As measured, K2CdMn(BeF4)3 (P213, langbeinite type) is found to have a unit cell of a = 10.133 Å.

As measured, La0.29Sr0.71Al0.645Ta0.355O3 (cubic) is found to have a unit cell of a = 3.87 Å.

As measured, Ga2S3 (P63mc, wurtzite, high-temperature beta form) is found to have a unit cell of a = 3.685 Å, c = 6.028 Å.

Er2Ni21B6 (Fm-3m, 298 K) was studied experimentally, and its unit cell equals a = 10.64 Å.